Experimental results

composition, source, unit cell
In2S3 (face-centred cubic), experimental, a = 5.36 Å
Lu2Ni15B9 (298 K), experimental, "a = 15.829 Å, b = 11.544 Å, c = 11.179 Å"
"Ca9.9(PO4)6Cl1.8 (hexagonal apatite, CaCl2-deficient chlorapatite, melt-grown, deficiency about 10-15%)", experimental, "a = 9.615 Å, c = 6.771 Å"
"TiBe3 (R-3m, NbBe3 type)", experimental, "a = 4.49 Å, c = 21.32 Å"
CdInTe2 (tetragonal (β)), experimental, "a = 12.612 Å, c = 7.434 Å"
"LiIn (Fd-3m, NaTl type, 300 K)", experimental, a = 6.786 Å
"DyNi0.9Ga3.1 (I4/mmm, BaAl4 type)", experimental, "a = 4.143 Å, c = 9.78 Å"
"Ti (P63/mmc, α, hcp, 298 K)", experimental, "a = 2.944 Å, c = 4.674 Å"